Measured properties

[measured] CuInSe2 (I-42d, chalcopyrite): linear thermal expansion coefficient = 8.11 10⁻⁶/K
[measured] Cu (cubic, 298 K): linear thermal expansion coefficient = 17 10⁻⁶/K